By experiment, one obtains for CdS (wurtzite, clamped, along c) a static permittivity of 9.53.

Measurements on CdCr2Se4 (80 K) yield a static permittivity of 14.9.

Measurements on GaAs (F-43m, zincblende, 300 K) yield a static permittivity of 13.2.

By experiment, one obtains for Ba3ZnTa2O9 (ceramic, microwave, long-annealed, small dopant addition) a static permittivity of 29.

By experiment, one obtains for BaNb2O6 (ceramic, hexagonal, at microwave frequency) a static permittivity of 42.

Measurements on KH2PO4 (tetragonal, low frequency, in the basal plane) yield a static permittivity of 42.

By experiment, one obtains for BaTiO3 (along polar axis, 298 K) a static permittivity of 160.

By experiment, one obtains for KCl (at about 500 Hz) a static permittivity of 5.03.